ZnTe (cubic, constant E, 298 K) | experimental | elastic constant C12 40.78 GPa
K (120 K) | experimental | elastic constant C12 3.4 GPa
Ni (Fm-3m, fcc, 300 K) | experimental | elastic constant C12 154.4 GPa
GaSb (cubic, 298 K) | experimental | elastic constant C12 40.33 GPa
Ag (fcc) | experimental | elastic constant C12 90 GPa
Zr (298 K) | experimental | elastic constant C12 72.8 GPa
W (298 K) | experimental | elastic constant C12 199 GPa
As (trigonal, 298 K) | experimental | elastic constant C12 30.3 GPa
Kr (solid, 115 K) | experimental | elastic constant C12 1.6 GPa
Al | experimental | elastic constant C12 55 GPa
Mg0.8Fe0.2SiO3 (orthorhombic (bronzite)) | experimental | elastic constant C12 71 GPa
Y3Al5O12 | experimental | elastic constant C12 106.4 GPa
NaMgF3 (orthorhombic perovskite, 298 K) | experimental | elastic constant C12 49.5 GPa
CdTe (F-43m, zinc blende, 77 K) | experimental | elastic constant C12 39.4 GPa
Y3Fe2.66Ga2.34O12 (Ia-3d, garnet, 300 K) | experimental | elastic constant C12 118.1 GPa
H2O (ice, hexagonal, 268 K) | experimental | elastic constant C12 7.07 GPa
KCl0.402Br0.598 (298 K) | experimental | elastic constant C12 6.3 GPa
PbTiO3 | experimental | elastic constant C12 101 GPa
W | experimental | elastic constant C12 203 GPa
TlBr (cubic, 150 K) | experimental | elastic constant C12 16.85 GPa
Rb (298 K) | experimental | elastic constant C12 2.44 GPa
ZnSe (12 K) | experimental | elastic constant C12 52.7 GPa
CsBr (Pm-3m, CsCl structure, adiabatic, 298 K) | experimental | elastic constant C12 8.3 GPa
KB5O8(H2O)4 (orthorhombic, 293 K) | experimental | elastic constant C12 22.9 GPa